[lab-measured] AgGaSe2 (approximate): melting point = 850 °C
[lab-measured] NaOH(H2O)3.5: melting point = 15.5 °C
[lab-measured] Al (commercial purity, grade L2): melting point = 658 °C
[lab-measured] TlAsS2: melting point = 300 °C
[lab-measured] TiC (face-centered cubic): melting point = 3200 °C
[lab-measured] TeF6: melting point = -39 °C
[lab-measured] SiH4: melting point = -186.4 °C
[lab-measured] CoO (cubic): melting point = 1800 °C
[lab-measured] TaB2 (hexagonal): melting point = 3090 °C
[lab-measured] CrB2 (P6/mmm, AlB2 type, congruent): melting point = 2200 °C
[lab-measured] NaHg4 (incongruent (peritectic)): melting point = 159 °C
[lab-measured] Pt0.861Cu0.139 (liquidus temperature): melting point = 1745 °C
[lab-measured] K2MoO4: melting point = 926 °C
[lab-measured] Ta2N (P63/mmc, hexagonal): melting point = 2980 °C
[lab-measured] CrB: melting point = 2100 °C
[lab-measured] RbAl(SO4)2(H2O)12 (cubic): melting point = 99 °C
[lab-measured] U: melting point = 1120 °C
[lab-measured] XeF6 (solid): melting point = 48 °C
[lab-measured] PbSbBiS4 (orthorhombic, congruent): melting point = 597 °C
[lab-measured] Al2O3 (α, hollow-sphere material, >99% Al2O3): melting point = 2040 °C
[lab-measured] KGa(PO3)4 (approximate): melting point = 730 °C
[lab-measured] Co(ClO4)2(H2O)6: melting point = 153.4 °C
[lab-measured] Sc2Ge2O7: melting point = 1850 °C
[lab-measured] Cr2O3 (approximate): melting point = 2270 °C